Laboratory data

compound & method & Young's modulus [GPa] \\
\hline
Yb0.35Co4Sb12 (polycrystal, skutterudite, n-type, nanograined, hot-pressed) & experiment & 136.9 \\
Cu & experiment & 117.2 \\